Reported measurements

Measurements on Cu (Fm-3m, fcc, along [111]) yield a Young's modulus of 193 GPa.
Measurements on C (film, diamond, polycrystalline HFACVD film on Si, lower of two distinct values, few valid indents, indenter blunting, nanoindentation) yield a Young's modulus of 830 GPa.
Measurements on Zn (polycrystal, cast block, average over directions) yield a Young's modulus of 101 GPa.
Measurements on Ta (polycrystal, 298 K) yield a Young's modulus of 176 GPa.